Measured properties

CdS (hexagonal, 300 K) | experimental | hole mobility 40 cm²/(V s)
PtSb2 (p-type, Hall coefficient 1.57 cm3/C, Hall, 77 K) | experimental | hole mobility 1540 cm²/(V s)
InSb (heavy-mass holes, 300 K) | experimental | hole mobility 750 cm²/(V s)
C (Fd-3m, film, diamond, homoepitaxial, B-doped, [B] = 6e17 cm-3, 170 K) | experimental | hole mobility 3370 cm²/(V s)
LaCuOSe (Mg-doped, degenerate p-type, approximate value) | experimental | hole mobility 4 cm²/(V s)
CuInS2 (1e+17 carriers per cm³, p-type, annealed under maximum S or Se pressure) | experimental | hole mobility 15 cm²/(V s)
Si (doping 1e15 cm-3, 300 K) | experimental | hole mobility 500 cm²/(V s)
In0.53Ga0.47As (300 K) | experimental | hole mobility 300 cm²/(V s)
SiC (F-43m, 3C, 300 K) | experimental | hole mobility 10 cm²/(V s)
InSb (F-43m, zincblende, 300 K) | experimental | hole mobility 800 cm²/(V s)
InAs (largest measured, nearly pure, 300 K) | experimental | hole mobility 460 cm²/(V s)
InP (maximum (intrinsic or purest) value, 300 K) | experimental | hole mobility 150 cm²/(V s)
Cu2O (p-type, average magnitude, 300 K) | experimental | hole mobility 50 cm²/(V s)
C (Fd-3m, film, diamond, synthetic homoepitaxial) | experimental | hole mobility 1400 cm²/(V s)
Ge (298 K) | experimental | hole mobility 1600 cm²/(V s)
C16AsF5 (average carrier mobility, acceptor graphite intercalation compound, in the basal plane, 300 K) | experimental | hole mobility 3200 cm²/(V s)